Laboratory data

According to lab measurements, Si (deep level, activation energy, for Co-B pair) has a defect level above the valence band of 0.4 eV.

In the laboratory, GaP (deep donor, optical photoneutralization threshold, low temperature, for O) shows a defect level above the valence band of 1.4515 eV.

In the laboratory, SiC (3C, deep acceptor, approximate, for B) shows a defect level above the valence band of 0.73 eV.

In the laboratory, Si (donor, for Fe) shows a defect level above the valence band of 0.4 eV.

According to lab measurements, Ge (first acceptor level (-/0) of E centre, activation energy for hole emission, not corrected for capture barrier, for Sb-vacancy pair) has a defect level above the valence band of 0.307 eV.

In the laboratory, InSb (F-43m, acceptor, for Zn) shows a defect level above the valence band of 0.0099 eV.

In the laboratory, GaP (isoelectronic hole trap, P site, for Bi) shows a defect level above the valence band of 0.038 eV.

According to lab measurements, Ge (acceptor, first level, for Au) has a defect level above the valence band of 0.15 eV.

According to lab measurements, GaAs (double donor, +/++ transition, Ga site, for As antisite) has a defect level above the valence band of 0.52 eV.

According to lab measurements, Ge (deep acceptor, first ionization level, for Au) has a defect level above the valence band of 0.15 eV.

In the laboratory, Si (bistable, first of two listed levels, for interstitial Cu-substitutional Au pair) shows a defect level above the valence band of 0.42 eV.

According to lab measurements, Ge (double acceptor, second hole, for Zn) has a defect level above the valence band of 0.09 eV.

In the laboratory, ZnGeP2 (chalcopyrite, acceptor, thermal activation energy, for Se) shows a defect level above the valence band of 0.4 eV.

In the laboratory, GaAs (double donor, D++/D+ transition, plastically deformed crystal, for As antisite (As on Ga site)) shows a defect level above the valence band of 0.52 eV.

In the laboratory, GaAs (acceptor, hole trap activation energy, for Fe) shows a defect level above the valence band of 0.51 eV.

According to lab measurements, ZnS (for Zn vacancy) has a defect level above the valence band of 1.1 eV.

In the laboratory, InP (single acceptor, substitutional on cation site, hole trap, approximate, for Rh) shows a defect level above the valence band of 0.73 eV.

According to lab measurements, InP (for Hg) has a defect level above the valence band of 0.098 eV.

According to lab measurements, Si (amorphous, film, hydrogenated a-Si:H, electron irradiated, positively charged T3+ state, for dangling bond, 10 K) has a defect level above the valence band of 0.55 eV.

In the laboratory, CdSe (donor (0/+), substitutional on cation site, for Co) shows a defect level above the valence band of 0.22 eV.

In the laboratory, GaAs (film, hole trap, thermal emission activation energy, MBE layer, for Cu) shows a defect level above the valence band of 0.44 eV.

In the laboratory, SiC (P63mc, 6H, acceptor, for Ga) shows a defect level above the valence band of 0.29 eV.

According to lab measurements, GaP (acceptor, ground state, for Ni) has a defect level above the valence band of 0.5 eV.

According to lab measurements, Si (hole trap, for Cu) has a defect level above the valence band of 0.2 eV.